AgZnF3 (perovskite, cubic or pseudocubic cell) by measurement -> unit cell a = 3.98 Å